Experimental results

[experimental] Si (for phosphorus-vacancy pair (PV)): defect level below the conduction band = 0.44 eV
[experimental] Si (double acceptor, 0/- transition, Si site, for Zn): defect level below the conduction band = 0.77 eV
[experimental] CdTe (donor, V on Cd site, for V): defect level below the conduction band = 0.76 eV
[experimental] Si (donor, +/0, interstitial, for Mn): defect level below the conduction band = 0.42 eV
[experimental] GaAs (acceptor, V3+/V2+ transition, V on Ga site, for V): defect level below the conduction band = 0.15 eV
[experimental] Si (substitutional, acceptor, mean of several measurements, for Au): defect level below the conduction band = 0.55 eV
[experimental] Si (first acceptor level, for Au): defect level below the conduction band = 0.54 eV
[experimental] InP (acceptor, Fe2+/Fe3+, In site, Gibbs free energy at room temperature, for Fe, 298 K): defect level below the conduction band = 0.49 eV
[experimental] CdTe (donor, Te_Cd+, Te on Cd site, for Te antisite): defect level below the conduction band = 0.75 eV
[experimental] Si (-/0 transition, 3 MeV proton irradiated, 400 K anneal, for divacancy): defect level below the conduction band = 0.398 eV
[experimental] SiC (4H, donor, V4+/V5+, approximate, for V): defect level below the conduction band = 1.6 eV
[experimental] Si (acceptor, 0/- transition, for E-center (vacancy-P, vacancy-As or vacancy-Sb pair)): defect level below the conduction band = 0.44 eV
[experimental] ZnS (2+ ground state, optical photoionization threshold, for Yb, 298 K): defect level below the conduction band = 1.65 eV
[experimental] Si (donor (0/+), DLTS activation energy, for Ti): defect level below the conduction band = 0.08 eV
[experimental] Si (single acceptor level, for divacancy): defect level below the conduction band = 0.42 eV
[experimental] CdTe (shallow hydrogenic donor, extrapolated to infinite dilution, joint with residual donors, for Cl): defect level below the conduction band = 0.014 eV